Values from experiment

formula & method & heat capacity [cal/(mol K)] \\
\hline
PbBr2 (298 K) & experiment & 19.2 \\
Ag (average over range, 273 to 303 K) & experiment & 6 \\
Ni3Sn (300 K) & experiment & 23.84 \\
CuSO4 (273 to 293 K) & experiment & 24.09 \\
Li2SiO3 (298 K) & experiment & 23.68 \\
Fe2O3 (273 K) & experiment & 23.6 \\
Ga (pseudotetragonal, 293 K) & experiment & 6.18 \\
CeN (293 K) & experiment & 11.589 \\
Cr(NO3)3(H2O)9 (298 K) & experiment & 109.2 \\
NiCl2 (298 K) & experiment & 17.103 \\
SiO2 (stishovite, 298 K) & experiment & 10.27 \\
C (Fd-3m, diamond, 298.15 K) & experiment & 1.449 \\